Researchers measured Si (Fd-3m, (111) face, diamond) and found that its surface energy is 1.23 J/m².
Researchers measured BaF2 (in liquid nitrogen, 77 K) and found that its surface energy is 0.3 J/m².
When GaP ((110) face, zinc-blende) is measured, the surface energy is 1.9 J/m².
Researchers measured SiO2 ((10-10) face, quartz, 77 K) and found that its surface energy is 1.03 J/m².
Researchers measured InP ((110) face) and found that its surface energy is 0.86 J/m².
Researchers measured NaCl ((100) face, in liquid nitrogen, 77 K) and found that its surface energy is 0.32 J/m².
Researchers measured SiO2 ((10-11) face, quartz, 77 K) and found that its surface energy is 0.5 J/m².